Laboratory data

When MnSe2 (powder, Mn 2p1/2, for Mn) is measured, the core-level binding energy is 653.9 eV.

When CaCO3 (R-3c, calcite, 2p1/2, untreated mineral surface, for Ca) is measured, the core-level binding energy is 350.08 eV.

When TiO2 (film, anatase, 2p3/2, annealed in Ar at 550 C, mainly anatase with little rutile, for Ti) is measured, the core-level binding energy is 458.8 eV.

When In (3p3/2, for In) is measured, the core-level binding energy is 664 eV.